{"formula": "SrO (for O, 1313 to 1613 K)", "source": "measured", "interstitial migration energy [eV]": 0.6}